Measured properties

- Be3Al2Si6O18 (at 589 nm, beryl, emerald, approximate): refractive index (measured) 1.6
- NaAlSi5O12(H2O)3 (at 589 nm, mordenite, middle principal value): refractive index (measured) 1.5
- Li2SiO3 (Cmc21, at 589 nm, least principal value): refractive index (measured) 1.6
- PbSO4 (at 589 nm, anglesite, single value for anisotropic crystal): refractive index (measured) 1.9
- KCl (at 1200 nm, 293 K): refractive index (measured) 1.5
- YB(OH)4CO3 (Pbca, at 589 nm, moydite-(Y), greatest principal value): refractive index (measured) 1.7
- InSb (F-43m, sphalerite): refractive index (measured) 4.1
- Ca12Al14O33 (I-43d, at 589 nm, mayenite): refractive index (measured) 1.6
- LiClO4(H2O)3 (at 589 nm, middle principal value): refractive index (measured) 1.5
- ZnS (β, n_infinity, electronic long-wavelength limit): refractive index (measured) 2.3
- As2S3 (amorphous, at 3800 nm): refractive index (measured) 2.4
- BeSO4(H2O)4 (I-4c2, at 589 nm, tetragonal H4_3, in the basal plane): refractive index (measured) 1.5
- Mg2SiO4 (Imma, at 589 nm, beta (modified spinel), greatest principal value): refractive index (measured) 1.7
- Na2MgAlF7 (Imma, at 589 nm, weberite, greatest principal value): refractive index (measured) 1.4
- KAlSi3O8 (at 589 nm, microcline, greatest principal value): refractive index (measured) 1.5
- Ca3B6O6(OH)12(H2O)2 (at 589 nm, nifontovite, single value): refractive index (measured) 1.6
- Ag3AsS3 (at 671 nm, proustite, in the basal plane): refractive index (measured) 3
- TlCl (at 10000 nm): refractive index (measured) 2.2
- NaCa3(UO2)(CO3)3(SO4)F(H2O)10 (at 589 nm, schroeckingerite, middle principal value): refractive index (measured) 1.5
- CaPb3Al2Si10O24(OH)6 (at 589 nm, wickenburgite, in the basal plane): refractive index (measured) 1.7
- LiAlSi4O10 (at 589 nm, petalite, greatest principal value, 298 K): refractive index (measured) 1.5
- CaF2 (fluorite, infrared window): refractive index (measured) 1.4
- K2Fe(SO4)2(H2O)4 (C2/m, at 589 nm, mereiterite, greatest principal value): refractive index (measured) 1.5
- WO3 (film, at 550 nm): refractive index (measured) 2.2